{"formula": "CoF2", "source": "measured", "melting point [°C]": 1202}